Laboratory data

As measured, Y2SiO5 (monoclinic C2/c) is found to have a monoclinic angle β of 102.65 °.
As measured, (K0.8Na0.05Rb0.06)2(Al0.6Li0.4)4(Li0.9)2(Al0.4Si3.6)2O20((OH)0.24F0.75)4 (lepidolite 2M1) is found to have a monoclinic angle β of 99.125 °.
As measured, CeB5O8(OH)NO3(H2O)3 is found to have a monoclinic angle β of 90.24 °.
Na0.9Mo6O17 was studied experimentally, and its monoclinic angle β equals 89.94 °.
Cu6PbO2(SeO3)2Cl5 (allochalcoselite, monoclinic) was studied experimentally, and its monoclinic angle β equals 119.28 °.
TlYP2O7 (NaFeP2O7 (I) type) was studied experimentally, and its monoclinic angle β equals 105.59 °.
La0.7Tb0.3NbO4 (powder, monoclinic) was studied experimentally, and its monoclinic angle β equals 94.103 °.
Pb2GeSe4 (α, monoclinic) was studied experimentally, and its monoclinic angle β equals 107.87 °.
CaV6O16(H2O)9 (hewettite) was studied experimentally, and its monoclinic angle β equals 97.24 °.
As measured, BiRe2O6 (298 K) is found to have a monoclinic angle β of 92.475 °.
CePO4 (monazite) was studied experimentally, and its monoclinic angle β equals 103.43 °.
Na3(VO)(PO4)(HPO4) was studied experimentally, and its monoclinic angle β equals 104.86 °.
Na3BP2 (monoclinic) was studied experimentally, and its monoclinic angle β equals 111.03 °.
Tl1.5Pb8As17.5S35 (sartorite, ninefold monoclinic superstructure cell) was studied experimentally, and its monoclinic angle β equals 101.99 °.
As measured, CoSO4(H2O)4 (aplowite) is found to have a monoclinic angle β of 90.5 °.
Li2SO4(H2O) (298 K) was studied experimentally, and its monoclinic angle β equals 107.34 °.